compound	unit cell (experimental)
Cr3C2 (reaction layer in SiC/Cr diffusion bond)	a = 5.509 Å, b = 11.442 Å
TcF5 (VF5 type)	a = 5.76 Å, b = 17.01 Å, c = 7.75 Å
Ti (P6/mmm, polycrystal, omega, metastable phase retained after 11 GPa shock, high purity)	a = 4.614 Å, c = 2.832 Å
Tc3P (tetragonal)	a = 9.568 Å, c = 4.736 Å
Pb6Bi2S9 (heyrovskyite)	c = 4.131 Å
FeO(OH) (lepidocrocite (γ), Amam setting, 298 K)	a = 3.868 Å, c = 3.066 Å
HfB2 (P6/mmm, AlB2 type)	a = 3.142 Å, c = 3.477 Å
Ca(UO2)6(CO3)5(OH)4(H2O)6 (sharpite)	a = 21.99 Å, b = 15.63 Å
CuInS0.5Se1.5 (film, chalcopyrite, sphalerite subcell, spray-pyrolysed)	a = 5.7 Å
La3Si5	a = 4.25 Å
CoS2 (Pa-3, cattierite (pyrite type))	a = 5.539 Å
Tl2(B4O6(OH)2)(H2O)2 (orthorhombic)	a = 10.909 Å, b = 9.762 Å, c = 9.45 Å
Ni2Si (P63/mmc, NiAs type)	a = 3.797 Å, c = 4.898 Å
LaCl3(H2O)7 (pseudomonoclinic A-centred cell, Z=4, 298 K)	c = 12.3 Å
CoCl2(H2O)2 (MnCl2·2H2O type, 298 K)	a = 7.279 Å, b = 8.553 Å, c = 3.569 Å
CrSi2	a = 4.431 Å, c = 6.364 Å
NbC0.87 (fcc)	a = 4.442 Å
NaCdPO4 (hexagonal)	a = 10.572 Å, c = 5.772 Å
SiC (fcc)	a = 4.35 Å
LaVO3 (tetragonal perovskite, cell of 4 formula units)	a = 5.546 Å, c = 7.827 Å
KAl2(PO4)2F(H2O)4 (minyulite)	a = 9.337 Å, b = 9.74 Å, c = 5.522 Å
In2Ni (tetragonal, distorted CaF2 type)	a = 6.19 Å, c = 6.12 Å
CoSn2 (tI12)	a = 6.36 Å
UAlFe (P-62m, Fe2P type)	c = 3.992 Å